Laboratory data

Q: What smallest direct gap has been measured for Si (approximate, transition at zone centre, electromodulation reflectance, 298 K)?
A: 3.38 eV.

Q: What smallest direct gap has been measured for GaP (gap at the Γ point)?
A: 2.74 eV.

Task: give the experimental result for AlSb (cubic).
Answer: smallest direct gap 2.5 eV

Task: give the experimental result for FeSi2 (β, optical measurements, 298 K).
Answer: smallest direct gap 0.87 eV

Q: What smallest direct gap has been measured for SrSe (at X, 2 K)?
A: 4.47 eV.

Q: What smallest direct gap has been measured for AlAs (cubic)?
A: 2.95 eV.

Task: give the experimental result for Ba2NaNb5O15 (undoped polydomain crystal, grown from Na-poor composition, optical absorption).
Answer: smallest direct gap 3.65 eV

Q: What smallest direct gap has been measured for Mg2Ge?
A: 1.64 eV.

Task: give the experimental result for CrSi2 (film, epitaxial A-type film on Si(111), optical absorption).
Answer: smallest direct gap 0.37 eV

Q: What smallest direct gap has been measured for GaP (optical absorption, 0 K)?
A: 2.88 eV.

Task: give the experimental result for ZnGeP2 (I-42d, chalcopyrite, at Gamma, 298 K).
Answer: smallest direct gap 2.34 eV

Task: give the experimental result for Ga0.48Al0.52As (film, electroreflectance, 300 K).
Answer: smallest direct gap 2.16 eV

Task: give the experimental result for CdGa2Se4 (I-4, optical absorption).
Answer: smallest direct gap 2.43 eV

Task: give the experimental result for CdO.
Answer: smallest direct gap 2.28 eV

Q: What smallest direct gap has been measured for Al0.48Ga0.52As (film, band-edge photoluminescence peak energy, composition by AES, photoluminescence, 296 K)?
A: 2.03 eV.

Task: give the experimental result for SnSe (bulk).
Answer: smallest direct gap 1.3 eV